| composition | Néel temperature [K], experimental |
|---|---|
| Nd (dhcp, ordering on cubic sites; approximate; Nd grains in as-cast Nd-Fe alloy) | 7 |
| UN | 53 |
| Tb2O2S | 7.7 |
| Ca2Fe1.28Al0.72O5 | 473 |
| Fe0.67W0.33O0.99F2.01 (powder, annealed 45 h at 600 C, disordered) | 215 |
| CrN | 277 |
| MnTiO3 (R-3, MnTiO3 I, ilmenite) | 62 |
| GdSi1.67 (film, hexagonal AlB2 type, ordered Si vacancies, 10-20 nm epitaxial film on Si(111)) | 50 |
| Fe0.665Ti0.335 (P63/mmc, MgZn2 type Laves phase, 33.5 at% Ti, annealed at 1000 C for 10 h) | 270 |
| Sr2.04La0.96Mn2O7 (powder, n = 2 Ruddlesden-Popper, majority phase of biphasic sample, composition inferred from phase fractions) | 220 |
| HoOs2Si2 | 19 |
| BaMnO3 (9H, approximate) | 350 |
| KMnF4 | 5.5 |
| UOTe (P4/nmm, PbFCl type) | 160 |
| Rb2CoF4 (I4/mmm, K2NiF4 type) | 101 |
| LuFe6Ge6 | 452 |
| La0.9Gd0.1TiO3 (Pnma) | 124 |
| NdB6 (Pm-3m, CaB6 type) | 8.6 |
| Rb2NiF4 | 91 |
| NdFe2Si2 (I4/mmm, canted antiferromagnet above this temperature) | 16 |
| Sr4Fe4O11 (Cmmm, only half of Fe spins ordered) | 240 |
| Ho (spiral antiferromagnet) | 132 |
| EuFe2As2 (Eu sublattice ordering, approximate) | 20 |
| NdBa2Cu3O6.3 (powder, Nd sublattice ordering, approximate) | 1.5 |
| FeCO3 | 35 |
| TbAsO4 | 1.4 |
| Au5Mn2 | 348 |
| MnO | 116 |
| CeP | 10 |
| TlFeSe2 (C2/m) | 290 |
| U2Ni2Sn | 26 |
| N2H6FeF5 | 9 |